Measured properties

composition	heat capacity (lab-measured) [J/(mol K)]
Si3N4 (ceramic, hot pressed)	101
Sr(NO3)2 (298 K)	149.9
KHF2	76.94
Se (hexagonal)	25.36
Bi (rhombohedral)	25.7
NiTe1.5 (295.57 K)	63.65
V (Im-3m, bcc, 298 K)	24.9
SbCl3 (from tabulated Cp(T) polynomial fit, 298 K)	106.73
B (mean over 0-100 C, 273 to 373 K)	11.4
SiC (alpha, 300 K)	27.6
CaMgSi2O6 (diopside, 298 K)	166.36
MoC (298.15 K)	30.88
Al (fcc, 298 K)	24.21
W (at about 50 C, 323 K)	26.2
Al2SiO4F2 (topaz, mean over range, colourless transparent, 285 to 373 K)	153.8
Te (mean over 0 to 100 °C, 273 to 373 K)	25.5
AlN (298 K)	30.1
Cu (near room temperature)	24.5
Hf (293 K)	26.3
CaSiO3 (mean over range, 273 to 373 K)	89.1
Nb (298 K)	24.2
Bi2Se3 (R-3m, 298 K)	124.3
LiCl (298 K)	48.39
NaBH4 (I)	86.6
Na3AlF6 (cryolite, 298.15 K)	215.72
K2CrO4 (Pnma, orthorhombic, 298.15 K)	146
Mg2SiO4 (Pnma, forsterite, 300 K)	119.1
Mg2Al4Si5O18 (cordierite, 298 K)	452.31
Fe3O4 (298 K)	152
Sc (α, 298 K)	25.51
Na2SO4(H2O)10 (Glauber's salt, solid)	566
Ho (273 K)	27